With a band gap of approximately 2.0 eV, Rb4GeP4Se12 is a semiconductor. Ag2BaGeSe4 has a 1.57 eV band gap.